In the laboratory, Sm(NO3)3(H2O)6 (paramagnetic hyperfine splitting, slow relaxation, for Sm, 4.2 K) shows a hyperfine field of 1900 kOe.
In the laboratory, CoTiO3 (Fe probe in CoTiO3, for Fe, 4.2 K) shows a hyperfine field of 105 kOe.
In the laboratory, EuSO4 (151Eu, Eu2+, for Eu, 0.054 K) shows a hyperfine field of 324 kOe.
According to lab measurements, Fe2.25Mn0.75Si (A,C site, second of three resolved fields, for Fe, 77 K) has a hyperfine field of 120 kOe.
According to lab measurements, Eu0.2Gd0.8FeO3 (for Fe, 298 K) has a hyperfine field of 501.2 kOe.
In the laboratory, Fe3O4 (Fd-3m, magnetite, inverse spinel, tetrahedral A site, Fe3+, for Fe, 300 K) shows a hyperfine field of 500 kOe.
In the laboratory, Gd2Co17 (for Gd, 4.2 K) shows a hyperfine field of 70 kOe.
In the laboratory, La0.6Sr0.4FeO3 (R-3c, rhombohedral, Fe(3-x)+ sextet 2, oxygen-deficient, quenched in CO/CO2 10:90, for Fe, 298 K) shows a hyperfine field of 501.1 kOe.